composition, source, unit cell
"Pu3Ga (Pm-3m, β (high temperature), partially ordered AuCu3 type)", measured, a = 4.5 Å